Experimental results

Ni74.95Ga25Fe0.05 by measurement -> Curie temperature 13 K
FeNi3 by measurement -> Curie temperature 870 K
Y2Co7B3 by measurement -> Curie temperature 259 K
V0.642Ni0.358 (σ) by measurement -> Curie temperature 52 K
Co2FeSi (bulk) by measurement -> Curie temperature 1100 K
ErFe1.4Mn0.6H4.25 by measurement -> Curie temperature 160 K
GdRh3B2 by measurement -> Curie temperature 93 K
Sm2S3 (Pnma, α, weak ferromagnetic, upper of two successive transitions) by measurement -> Curie temperature 3.8 K
Mn3Ge (ε, high-temperature phase, weakly ferromagnetic, non-collinear) by measurement -> Curie temperature 365 K
TbRh4B4 (P42/nmc, CeCo4B4 type) by measurement -> Curie temperature 7.4 K
Mn5SiB2 (I4/mcm, Cr5B3 type) by measurement -> Curie temperature 398 K
La0.79Ca0.21MnO3 (specimen with more doped holes) by measurement -> Curie temperature 193 K
NiFeInO4 (spinel) by measurement -> Curie temperature 313 K
Ba2Zn2Fe12O22 (Y-type) by measurement -> Curie temperature 403 K
Fe3P (I-4, Ni3P type) by measurement -> Curie temperature 716 K
ErOs2 (P63/mmc, MgZn2 type) by measurement -> Curie temperature 3 K